Values from experiment

TaC (fcc metal sublattice) was studied experimentally, and its Vickers hardness equals 1550 kgf/mm².
Si (orientation dependent) was studied experimentally, and its Vickers hardness equals 1000 kgf/mm².
Pr (α, as cast, 298 K) was studied experimentally, and its Vickers hardness equals 37 kgf/mm².
As measured, Mo0.9889Os0.0111 (300 K) is found to have a Vickers hardness of 172 kgf/mm².
Cr7C3 was studied experimentally, and its Vickers hardness equals 1700 kgf/mm².
BeO (approximate, 298 K) was studied experimentally, and its Vickers hardness equals 1300 kgf/mm².
Pt0.916W0.084 (annealed at 1200 C) was studied experimentally, and its Vickers hardness equals 180 kgf/mm².
As measured, W ((111) face, 400 g load, zone melted) is found to have a Vickers hardness of 387 kgf/mm².
As measured, Ag2Te (hessite, natural mineral, 100 g load) is found to have a Vickers hardness of 33 kgf/mm².
CuFe2S3 (cubanite, natural mineral, mean of reported values) was studied experimentally, and its Vickers hardness equals 218 kgf/mm².
As measured, VN is found to have a Vickers hardness of 1520 kgf/mm².
Mo (polycrystal, arc-cast, hot worked, recrystallised about 1200 C) was studied experimentally, and its Vickers hardness equals 200 kgf/mm².